Values from experiment

## PbZrO3
Measured results
electronic permittivity: 4.8

## InSb (used at 9-11 um)
Measured results
electronic permittivity: 16

## NaCl
Measured results
electronic permittivity: 2.2

## InBr
Measured results
electronic permittivity: 6.5

## Cu2O
Measured results
electronic permittivity: 6.2

## CuBr (ZnS type)
Measured results
electronic permittivity: 4.1

## GdP
Measured results
electronic permittivity: 11

## Ge (diamond)
Measured results
electronic permittivity: 16

## SnTe (Fm-3m, 8e+20 carriers per cm³, NaCl type, p-type, Drude fit, 77 K)
Measured results
electronic permittivity: 36

## AgI (tetrahedrally coordinated)
Measured results
electronic permittivity: 4.9

## KAlSi2O6 (leucite, at optical frequencies, in the basal plane)
Measured results
electronic permittivity: 2.3

## Si (from refractive index extrapolated to long wavelength)
Measured results
electronic permittivity: 12

## CsF (Fm-3m, NaCl type)
Measured results
electronic permittivity: 2.2

## SiC (α, square of refractive index)
Measured results
electronic permittivity: 6.7

## CdS (wurtzite, in the basal plane)
Measured results
electronic permittivity: 5.3

## CdSe
Measured results
electronic permittivity: 6.2

## ZnS (F-43m, zincblende)
Measured results
electronic permittivity: 5.1

## BaO (Fm-3m, rocksalt)
Measured results
electronic permittivity: 3.8

## Rb2MnCl4 (I4/mmm, K2NiF4 type, in the basal plane, 300 K)
Measured results
electronic permittivity: 2.6

## MgO (from oscillator fit to reflectance, 295 K)
Measured results
electronic permittivity: 3

## LiH (Fm-3m, NaCl type)
Measured results
electronic permittivity: 3.6

## KF
Measured results
electronic permittivity: 1.8

## TiO2 (rutile, along c, 298 K)
Measured results
electronic permittivity: 8.4

## MgO
Measured results
electronic permittivity: 2.9